Experimental results

| composition | bond length [Å], measured |
|---|---|
| Tl (P63/mmc, α, hexagonal, for Tl-Tl) | 3.408 |
| LiNi0.65Co0.15Mn0.2O2 (R-3m, 3a site, average over mixed cations, for Co-O) | 1.973 |
| Mg3(PO4)2(H2O)8 (average P-O bond length, for P-O) | 1.538 |
| NdTe3 (Cmcm, NdTe3 type, for Te-Te) | 3.08 |
| BaCrO3 (R-3m, 27R, average, for Ba-O) | 2.91 |
| Ti2AlC (211 MAX phase, for Ti-Al, 10 K) | 2.846 |
| Ca3Si2O10H6 (afwillite, Si(1)-O(1), for Si-O) | 1.61 |
| CoCl2 (for Co-Cl) | 2.51 |
| C (graphite, in-plane, within a graphite layer, for C-C) | 1.42 |
| UGa5Co (P4/mmm, HoGa5Co type, for Ga-Ga) | 2.581 |
| Lu2CaMg2Si3O12 (Ia-3d, garnet, for Mg-O) | 2.04 |
| FeSO4(H2O)4 (shortest metal-oxygen distance in octahedron, for Fe-O) | 2.099 |
| Li2BeSiO4 (C2221, γ, mean, quenched from 1100 C, for Be-O) | 1.647 |
| Rb2CrCl4 (shortest bond of Jahn-Teller distorted octahedron, for Cr-Cl) | 2.4 |
| GaO(OH) (Pnma, powder, α, diaspore type, deuterated sample (GaOOD), for O-D, 298 K) | 0.995 |
| I2 (intramolecular bond in molecular crystal, for I-I) | 2.715 |
| Ni4B3 (C2/c, monoclinic, for Ni-Ni) | 2.52 |
| H2O (ice, for O-H) | 1 |
| Li2Si2O5 (mean, bridging O (Si-O-Si), for Si-O) | 1.65 |
| Al2O3 (R-3c, corundum, longer of two distances in AlO6 octahedron, for Al-O) | 1.97 |
| HgF2 (Fm-3m, fluorite, for Hg-F) | 2.398 |
| Cu3N (Pm-3m, cubic anti-ReO3 type, for Cu-N) | 1.9 |
| Cs3Re3Cl12 (Ama2, terminal Cl, in plane of Re triangle, for Re-Cl) | 2.52 |
| NiSeO4(H2O)6 (P41212, NiSO4.6H2O type, Se-O(4), for Se-O) | 1.67 |